Values from experiment

## SnS (film, indirect, p-type, optical transmission)
Experimental results
optical gap: 1.3 eV

## CdS (film, hexagonal, direct, chemical bath [S]/[Cd] = 2.5, slightly S-deficient film, Tauc plot)
Experimental results
optical gap: 2.4 eV

## Ge15Se85 (amorphous, film, evaporated, as-deposited, Tauc plot)
Experimental results
optical gap: 2.0 eV

## GaAs (amorphous, film, sputtered, fully annealed, energy where absorption is 10^4 cm-1)
Experimental results
optical gap: 0.6 eV

## C (amorphous, film, unhydrogenated a-C; varies with preparation, Tauc plot)
Experimental results
optical gap: 0.5 eV

## ZnO (P63mc, film, wurtzite, sol-gel, solution 2, preheated 250 C, annealed 700 C, optical transmittance)
Experimental results
optical gap: 3.2 eV

## Si (amorphous, film, hydrogenated a-Si:H, glow-discharge deposited at 90 C)
Experimental results
optical gap: 2.0 eV

## LiF (table mostly from optical gaps)
Experimental results
optical gap: 12.0 eV

## C0.60H0.40 (amorphous, film, cathode-mounted plasma-deposited a-C:H, optical absorption)
Experimental results
optical gap: 0.7 eV

## Ga2O3 (β, monoclinic)
Experimental results
optical gap: 4.9 eV

## In2O3 (film, 1.1e+20 carriers per cm³, Sn-doped, 10 wt% SnO2 target)
Experimental results
optical gap: 3.7 eV

## Ba0.4Sr0.6TiO3 (Pm-3m, powder, cubic, UV-vis absorption)
Experimental results
optical gap: 3.1 eV